Experimental results

[measured] BaFeO2.95 (6H, site II, higher-valence Fe, for Fe, 4 K): hyperfine field = 25.5 T
[measured] Ca0.5La0.5FeO2.701 (powder, perovskite, tetrahedral Fe3+, S=5/2, 14% component, for Fe): hyperfine field = 43.9 T
[measured] Fe2.25Mn0.75Si (powder, B site, approximate, for Fe, 4.2 K): hyperfine field = 29 T
[measured] FeOOH (Pnma, goethite, natural iron ore, for Fe, 80 K): hyperfine field = 50 T